Rh3Pb2S2 (rhombohedral, directly measured) | measured | density 10.01 g/cm³
K2S (287 K) | measured | density 1.81 g/cm³